{"formula": "Ba (Im-3m, bcc (A2), 298 K)", "source": "experimental", "density [g/cm³]": 3.6}
{"formula": "Zn3(PO4)2(H2O)4 (orthorhombic, 298 K)", "source": "experimental", "density [g/cm³]": 3}
{"formula": "Ca2FeAl2(BSi4O15)(OH) (P-1, ferroaxinite)", "source": "experimental", "density [g/cm³]": 3.3}
{"formula": "B (α′, tetragonal)", "source": "experimental", "density [g/cm³]": 2.3}
{"formula": "Ga2S3 (P63mc, β, disordered-vacancy wurtzite type)", "source": "experimental", "density [g/cm³]": 3.6}
{"formula": "Ta3Ge (I-4, powder, Fe3P type, X-ray density)", "source": "experimental", "density [g/cm³]": 15}
{"formula": "C3N4 (cubic (c-C3N4), primitive, X-ray density, recovered to ambient)", "source": "experimental", "density [g/cm³]": 2.6}
{"formula": "PbBi2S4 (Pnma, galenobismutite, calculated from unit cell)", "source": "experimental", "density [g/cm³]": 7.2}